Experimental results

Researchers measured Cd (along c, 293 to 373 K) and found that its linear thermal expansion coefficient is 50.4 10⁻⁶/K.

Researchers measured HfN (Fm-3m, rock salt) and found that its linear thermal expansion coefficient is 6.5 10⁻⁶/K.